Reported measurements

Li0.5Fe2.5O4 (spinel, 300 K) by measurement -> saturation magnetisation 0.358 T
Co (P63/mmc, hcp, 300 K) by measurement -> saturation magnetisation 1.781 T
NdFe10.5V1.5N (I4/mmm, ThMn12 type, 298 K) by measurement -> saturation magnetisation 1.34 T
BaFe12O19 (hexagonal) by measurement -> saturation magnetisation 0.4 T
Fe (high purity, 0.05% impurity) by measurement -> saturation magnetisation 2.15 T
Co3Pt (hcp) by measurement -> saturation magnetisation 1.382 T
Sm1.8Er0.2Co15Mn2 (from emu/g using estimated density, 15 kOe maximum field, 300 K) by measurement -> saturation magnetisation 1.11 T
Fe78Si9B13 (amorphous, 25 um thick) by measurement -> saturation magnetisation 1.56 T
Y3Fe4.95Si0.05O12 (Ia-3d, garnet, 293 K) by measurement -> saturation magnetisation 0.17 T
Mn1.5Ga (P4/mmm, film, L1_0, on GaAs (001), 300 K) by measurement -> saturation magnetisation 0.578 T
NiFe2O4 (trevorite, 0 K) by measurement -> saturation magnetisation 0.377 T
Co90Zr9Cr1 (film) by measurement -> saturation magnetisation 1.351 T
Fe0.738Al0.090Si0.173 by measurement -> saturation magnetisation 1 T
Fe2O3 (powder, γ, acicular recording particles) by measurement -> saturation magnetisation 0.44 T
Co3Pt (hexagonal, 298 K) by measurement -> saturation magnetisation 1.38 T
Fe7S8 (pyrrhotite, 298 K) by measurement -> saturation magnetisation 0.12 T